Values from experiment

Researchers measured NaBr and found that its elastic constant C11 is 41 GPa.

When Au0.25Cu0.75 (Fm-3m, A1, adiabatic, 298 K) is measured, the elastic constant C11 is 177 GPa.

Researchers measured Nd (P63/mmc, α-La type (dhcp)) and found that its elastic constant C11 is 55 GPa.

When TeO2 (P41212, paratellurite) is measured, the elastic constant C11 is 56 GPa.

Researchers measured NaBr (Fm-3m, NaCl type, 298 K) and found that its elastic constant C11 is 40 GPa.

When Ca5(PO4)3F (fluorapatite, natural crystal, 298 K) is measured, the elastic constant C11 is 143 GPa.

Researchers measured Ni (adiabatic, 300 K) and found that its elastic constant C11 is 251 GPa.

Researchers measured Mg1.89Si0.97H0.33O4 (Fd-3m, hydrous ringwoodite (γ), hydrous, 2.2 wt% H2O) and found that its elastic constant C11 is 281 GPa.

Researchers measured PbTe (cubic, 298 K) and found that its elastic constant C11 is 105 GPa.

When Si3N4 (ceramic, β, single-crystal constants from X-ray elastic constants via Kröner model, gas-pressure sintered) is measured, the elastic constant C11 is 438 GPa.

Researchers measured Ag0.9760Zn0.0240 (298 K) and found that its elastic constant C11 is 121 GPa.

Researchers measured GaSb (F-43m, zincblende) and found that its elastic constant C11 is 88 GPa.

Researchers measured Cd (hexagonal, 300 K) and found that its elastic constant C11 is 114 GPa.

Researchers measured KH2PO4 (tetragonal) and found that its elastic constant C11 is 72 GPa.

Researchers measured ZnSe (12 K) and found that its elastic constant C11 is 89 GPa.

Researchers measured Pb (adiabatic, 298 K) and found that its elastic constant C11 is 50 GPa.

Researchers measured Mg2SiO4 (wadsleyite, adiabatic, 298 K) and found that its elastic constant C11 is 360 GPa.

Researchers measured NbO2 (tetragonal, 293 K) and found that its elastic constant C11 is 433 GPa.

Researchers measured Si (Fd-3m, diamond, 298 K) and found that its elastic constant C11 is 166 GPa.

Researchers measured Pd (cubic, 298 K) and found that its elastic constant C11 is 224 GPa.

Researchers measured Pb0.9895Tl0.0105 (77 K) and found that its elastic constant C11 is 54 GPa.

When Ni (Fm-3m, fcc, adiabatic, 298 K) is measured, the elastic constant C11 is 248 GPa.

Researchers measured Mg (P63/mmc, hcp, 298 K) and found that its elastic constant C11 is 56 GPa.

When KI (fcc, isothermal, converted from adiabatic, 300 K) is measured, the elastic constant C11 is 26 GPa.

Researchers measured HgTe (F-43m, sphalerite, 300 K) and found that its elastic constant C11 is 54 GPa.

Researchers measured ZnO (P63mc, wurtzite) and found that its elastic constant C11 is 190 GPa.

When SiO2 (α-quartz, cultured quartz, constant electric field, 296 K) is measured, the elastic constant C11 is 87 GPa.

Researchers measured InP (298 K) and found that its elastic constant C11 is 102 GPa.

When CaAl2Si2O8 (anorthite, treated as monoclinic, 298 K) is measured, the elastic constant C11 is 124 GPa.

When FeCr2O4 (Fd-3m, chromite, spinel, 298 K) is measured, the elastic constant C11 is 322 GPa.

When RbCl is measured, the elastic constant C11 is 36 GPa.

Researchers measured Ti0.728Nb0.233Zr0.019Ta0.007O0.013 (Im-3m, β (bcc)) and found that its elastic constant C11 is 134 GPa.